Laboratory data

Task: give the experimental result for As2S3 (amorphous, optical absorption edge, melt-quenched glass).
Answer: pressure slope of the gap -100 meV/GPa